Experiments find that CuCl2 (298 K) has a standard entropy of 26.8 cal/(mol K).

Experiments find that WCl4 (298 K) has a standard entropy of 47.4 cal/(mol K).

Experiments find that Fe3C (298 K) has a standard entropy of 24.2 cal/(mol K).

Experiments find that BaMnO4 has a standard entropy of 36.8 cal/(mol K).

Experiments find that AlI3 (298.15 K) has a standard entropy of 45.3 cal/(mol K).

Experiments find that MnS (green, I) has a standard entropy of 18.7 cal/(mol K).

Experiment gives Cs (298 K) a standard entropy of 20.35 cal/(mol K).

Experiments find that ReSi2 (298 K) has a standard entropy of 15.5 cal/(mol K).

Experiments find that HgBr2 (298 K) has a standard entropy of 40.7 cal/(mol K).

Experiment gives Tb (P63/mmc, hcp) a standard entropy of 17.46 cal/(mol K).

Experiments find that Tm has a standard entropy of 17.4 cal/(mol K).

Experiments find that GaSb (F-43m, zincblende, 298 K) has a standard entropy of 18 cal/(mol K).

Experiment gives BaO2 (298 K) a standard entropy of 22.25 cal/(mol K).

Experiment gives ErCl3(H2O)6 (heat capacity extrapolated from below about 260 K to 298 K, 298 K) a standard entropy of 95.3 cal/(mol K).

Experiment gives ZnTe (F-43m, zincblende, 298 K) a standard entropy of 18.68 cal/(mol K).

Experiments find that FeTe0.9 (β, 298 K) has a standard entropy of 19.14 cal/(mol K).

Experiment gives LiAlSi2O6 (α spodumene, 298 K) a standard entropy of 30.9 cal/(mol K).

Experiments find that PuH3 (298 K) has a standard entropy of 15.5 cal/(mol K).

Experiments find that CaBr2(H2O)6 (298 K) has a standard entropy of 98 cal/(mol K).

Experiment gives Ca2SiO4 (Pnma, olivine, 298 K) a standard entropy of 28.8 cal/(mol K).

Experiments find that PbS (298 K) has a standard entropy of 21.8 cal/(mol K).

Experiment gives PdS (298 K) a standard entropy of 12 cal/(mol K).

Experiments find that FeSi2 (β, 298 K) has a standard entropy of 13.3 cal/(mol K).

Experiments find that Pr (298.15 K) has a standard entropy of 17.67 cal/(mol K).

Experiments find that Fe0.947O (Fm-3m, wüstite, 298.15 K) has a standard entropy of 13.74 cal/(mol K).

Experiment gives PtTe (298 K) a standard entropy of 19.41 cal/(mol K).

Experiments find that CeC2 (298 K) has a standard entropy of 20 cal/(mol K).

Experiments find that Sm (α, 298 K) has a standard entropy of 16.61 cal/(mol K).

Experiments find that CaH2 (PbCl2 type, 298 K) has a standard entropy of 10 cal/(mol K).

Experiments find that LaH2 (298 K) has a standard entropy of 12.35 cal/(mol K).

Experiments find that Pd (298 K) has a standard entropy of 8.9 cal/(mol K).

Experiment gives KNO3 (298 K) a standard entropy of 32.9 cal/(mol K).